Laboratory data

When Ca2Mn2(OH)4B4O7(OH)2 (roweite) is measured, the unit cell is a = 9.06 Å, b = 13.36 Å, c = 8.29 Å.

Researchers measured Fe0.5Al0.5 (powder, bcc, disordered, mechanically alloyed 72 h, 14 nm grains, 298 K) and found that its unit cell is a = 2.89 Å.

When ZrSi2 (C49) is measured, the unit cell is a = 3.73 Å, b = 14.77 Å, c = 3.66 Å.

When CaBe(AsO4)(OH) (bergslagite) is measured, the unit cell is a = 4.88 Å, b = 7.81 Å, c = 10.13 Å.

Researchers measured PtGe (MnP type) and found that its unit cell is a = 6.09 Å, b = 5.73 Å, c = 3.71 Å.

Researchers measured Tl2Cu8.7Sb2S4 (rohaite) and found that its unit cell is a = 7.6 Å, b = 3.8 Å, c = 20.99 Å.

When Ni3(PO4)2(H2O)8 is measured, the unit cell is a = 9.85 Å, b = 13.2 Å, c = 4.63 Å.

When CdGeO3 (monoclinic) is measured, the unit cell is a = 10.6 Å, b = 5.36 Å, c = 9.73 Å.

Researchers measured Al3Dy11Ge7 (I4/mmm) and found that its unit cell is a = 10.98 Å, c = 16.1 Å.

Researchers measured Cr2N (hexagonal) and found that its unit cell is a = 4.76 Å, c = 4.44 Å.

When AgLa (Pm-3m, CsCl type, 298 K) is measured, the unit cell is a = 3.78 Å.

When Au (cF4, 298 K) is measured, the unit cell is a = 4.08 Å.

When Bi0.8Y0.2FeO3 (R3c, ceramic, rhombohedral, nominal composition, minor Bi2Fe4O9 and Y-rich secondary phases) is measured, the unit cell is a = 5.56 Å, c = 13.83 Å.

When Li0.5Fe2.5O4 (Fd-3m, spinel) is measured, the unit cell is a = 8.31 Å.

When Cu1.79S (digenite, pseudocubic, Cu-rich side, 298 K) is measured, the unit cell is a = 5.57 Å.

Researchers measured Na11.5(AlO2)11.5(SiO2)9.7(PO2)2.8(OH)2.8(H2O)24.8 (zeolite P-A, zeolite A type, cubic, pseudo cell) and found that its unit cell is a = 12.24 Å.